Experimental results

Experiments find that Mn2N (Pbcn, ξ-Fe2N type, for Mn, 230 K) has an ordered moment of 1.4 μB.

Experiments find that Y2CoRuO6 (for Ru) has an ordered moment of 0.51 μB.

Experiment gives Fe0.5Cu0.5Cr2S4 (F-43m, powder, cation-ordered spinel, room temperature, for Cr, 298 K) an ordered moment of 1.49 μB.

Experiments find that Nd2CuO4 (for Cu) has an ordered moment of 0.46 μB.

Experiments find that CrSb (hexagonal, for Cr) has an ordered moment of 2.8 μB.

Experiments find that Mn3Si (Fm-3m, D0_3, C site, for Mn, 4.2 K) has an ordered moment of 1.72 μB.

Experiment gives Y2Fe14B (Fe4 site (8j2), for Fe, 4.2 K) an ordered moment of 2.8 μB.

Experiments find that ErAl3 (Pm-3m, β, for Er, 4.2 K) has an ordered moment of 5.1 μB.

Experiments find that Cr (approximate, magnetically ordered state, for Cr) has an ordered moment of 0.4 μB.

Experiments find that HoFeO3 (powder, orthorhombic distorted perovskite, canted 27 degrees from [010], for Ho, 1.25 K) has an ordered moment of 7.5 μB.

Experiment gives Pr2Fe14B (P42/mnm, 4f site, for Pr, 77 K) an ordered moment of 2.6 μB.

Experiment gives Mn2VAl (Fm-3m, powder, L21, for Mn, 298 K) an ordered moment of 1.5 μB.